Measured properties

As measured, AlFe (298 K) is found to have a formation enthalpy of -51.1 kJ/mol.
As measured, KF (298 K) is found to have a formation enthalpy of -562.4 kJ/mol.
As measured, Na2SO4(H2O)10 (298.15 K) is found to have a formation enthalpy of -4320 kJ/mol.
TiN (cubic, 298 K) was studied experimentally, and its formation enthalpy equals -336.4 kJ/mol.
As measured, SrO (Fm-3m, NaCl type, 298 K) is found to have a formation enthalpy of -592 kJ/mol.
As measured, Mg2TiO4 (298 K) is found to have a formation enthalpy of -2164 kJ/mol.
BaSiF6 (298 K) was studied experimentally, and its formation enthalpy equals -2894 kJ/mol.
NbH0.5 was studied experimentally, and its formation enthalpy equals -19 kJ/mol.
As measured, CeNi5 (CaCu5 type) is found to have a formation enthalpy of -199 kJ/mol.
NH4NO3 (solid) was studied experimentally, and its formation enthalpy equals -364 kJ/mol.
P2O5 (298 K) was studied experimentally, and its formation enthalpy equals -1531.5 kJ/mol.
MgF2 (P42/mnm, sellaite, 298 K) was studied experimentally, and its formation enthalpy equals -1102 kJ/mol.
As measured, Tm2O3 (cubic, 298 K) is found to have a formation enthalpy of -1888.7 kJ/mol.
As measured, EuCl3 (298 K) is found to have a formation enthalpy of -976 kJ/mol.
As measured, Ba2CaUO6 (perovskite type, 298.15 K) is found to have a formation enthalpy of -3295.8 kJ/mol.
Ag2O (298 K) was studied experimentally, and its formation enthalpy equals -30.54 kJ/mol.